Laboratory data

Mg3(AsO4)2 was studied experimentally, and its formation enthalpy equals -712.6 kcal/mol.
AmCl3 (298 K) was studied experimentally, and its formation enthalpy equals -251 kcal/mol.
As measured, Na8Ti5O14 (298 K) is found to have a formation enthalpy of -1750 kcal/mol.
As measured, MgO is found to have a formation enthalpy of -143.3 kcal/mol.
Cr(H2O)6Br3 (purple form, 298 K) was studied experimentally, and its formation enthalpy equals -550.4 kcal/mol.
In2O3 (Mn2O3 type, 298 K) was studied experimentally, and its formation enthalpy equals -222.5 kcal/mol.
NaBH4 (298 K) was studied experimentally, and its formation enthalpy equals -45.63 kcal/mol.
As measured, SmI3 (298 K) is found to have a formation enthalpy of -148.2 kcal/mol.
As measured, HgS (red, 298 K) is found to have a formation enthalpy of -12.75 kcal/mol.
CsBr (298 K) was studied experimentally, and its formation enthalpy equals -97.64 kcal/mol.
Nb2O5 (298 K) was studied experimentally, and its formation enthalpy equals -462.96 kcal/mol.
ThC2 (298 K) was studied experimentally, and its formation enthalpy equals -29.9 kcal/mol.
As measured, H3PO2 (relative to white phosphorus) is found to have a formation enthalpy of -145.5 kcal/mol.
LiH (298 K) was studied experimentally, and its formation enthalpy equals -21.6 kcal/mol.
As measured, Al2O3 (corundum (α), 298 K) is found to have a formation enthalpy of -399.09 kcal/mol.
NaIO3(H2O) (298 K) was studied experimentally, and its formation enthalpy equals -186.3 kcal/mol.
As measured, Ag(NH3)2NO3 (298 K) is found to have a formation enthalpy of -85 kcal/mol.
CaO2 was studied experimentally, and its formation enthalpy equals -157.5 kcal/mol.
Co(OH)2 (blue precipitate, 298 K) was studied experimentally, and its formation enthalpy equals -129.3 kcal/mol.
Na2S4 was studied experimentally, and its formation enthalpy equals -99 kcal/mol.
YP (Fm-3m, NaCl type) was studied experimentally, and its formation enthalpy equals -73.7 kcal/mol.
Li2O (298 K) was studied experimentally, and its formation enthalpy equals -143 kcal/mol.
ZrO2 (amorphous, glass, 291 K) was studied experimentally, and its formation enthalpy equals -253 kcal/mol.
As measured, CuI (F-43m, sphalerite, 298 K) is found to have a formation enthalpy of -16.2 kcal/mol.